Values from experiment

formula & method & Vickers hardness [GPa] \\
\hline
CeO2 (ceramic, 96.15% dense, spark plasma sintered at 1000 °C, grain size 353 nm) & experiment & 7.4 \\
B (R-3m, β-rhombohedral) & experiment & 49 \\
VC & experiment & 28.42 \\
Cu4Al3 (ζ, load-independent hardness, corrected for indentation size effect) & experiment & 5.93 \\